CsBr by measurement -> zone-centre TO phonon 9.2 meV
AlN by measurement -> zone-centre TO phonon 81.1 meV
Ga0.79Al0.21As (AlAs-like mode, 300 K) by measurement -> zone-centre TO phonon 43.65 meV
HgTe (F-43m, zinc blende, 290 K) by measurement -> zone-centre TO phonon 14.63 meV
SrO by measurement -> zone-centre TO phonon 26.4 meV
GaAs (p-type) by measurement -> zone-centre TO phonon 33.5 meV
GaN by measurement -> zone-centre TO phonon 69 meV
BN (F-43m, zincblende, 300 K) by measurement -> zone-centre TO phonon 132 meV
AgBr (1.8 K) by measurement -> zone-centre TO phonon 11 meV
GaAs (p-type, doped) by measurement -> zone-centre TO phonon 33.5 meV
CdS (P63mc, wurtzite, E1, 300 K) by measurement -> zone-centre TO phonon 29.9 meV
Ga0.47Al0.53As (GaAs-like mode, 300 K) by measurement -> zone-centre TO phonon 31.98 meV
GaAs by measurement -> zone-centre TO phonon 33.29 meV
InAs (zincblende, 300 K) by measurement -> zone-centre TO phonon 26.9 meV
BP (F-43m, zincblende, 300 K) by measurement -> zone-centre TO phonon 101.7 meV
ZnSe (wurtzite, 4 K) by measurement -> zone-centre TO phonon 25.6 meV
Ga0.40In0.60P0.15As0.85 (F-43m, zincblende, TO2 mode of alloy) by measurement -> zone-centre TO phonon 28 meV
AlAs (300 K) by measurement -> zone-centre TO phonon 44.89 meV